Experimental results

- Co (α, 298 K): heat capacity (measured) 24.8 J/(mol K)
- Sb4O6 (rhombic, 298.15 K): heat capacity (measured) 206 J/(mol K)
- SnO2 (P42/mnm, cassiterite, 298 K): heat capacity (measured) 53.219 J/(mol K)
- Cr2O3 (298 K): heat capacity (measured) 118.7 J/(mol K)
- Cr (bcc, 298 K): heat capacity (measured) 24.1 J/(mol K)
- FeS (290 to 371 K): heat capacity (measured) 49.92 J/(mol K)
- Lu (column labelled Cv in source, 298 K): heat capacity (measured) 26.9 J/(mol K)
- MgSiO3 (enstatite, 298 K): heat capacity (measured) 83.09 J/(mol K)
- PbBr2 (298 K): heat capacity (measured) 80.54 J/(mol K)
- S (orthorhombic, 293 K): heat capacity (measured) 23.5 J/(mol K)
- NiCl2: heat capacity (measured) 72 J/(mol K)
- ZnCO3 (smithsonite, mean over range, 273 to 373 K): heat capacity (measured) 79.05 J/(mol K)
- Ti (P63/mmc, hcp, 293 K): heat capacity (measured) 24.9 J/(mol K)
- Si3N4 (bulk): heat capacity (measured) 100 J/(mol K)
- SiC (6H, 300 K): heat capacity (measured) 27.6 J/(mol K)
- Zn (mean over 0-100 C, 273 to 373 K): heat capacity (measured) 25 J/(mol K)
- Mo (single value tabulated for 0-1000 C): heat capacity (measured) 24.1 J/(mol K)
- P (white, 298.15 K): heat capacity (measured) 23.84 J/(mol K)
- MoO3 (298 K): heat capacity (measured) 75.03 J/(mol K)
- Ag (Fm-3m, fcc, 293 K): heat capacity (measured) 25.1 J/(mol K)
- Sn (α, 298 K): heat capacity (measured) 25.8 J/(mol K)
- Cu (approximate, 293 K): heat capacity (measured) 24.8 J/(mol K)
- AgF (298 K): heat capacity (measured) 51.92 J/(mol K)
- Se (hexagonal, 298 K): heat capacity (measured) 25.1 J/(mol K)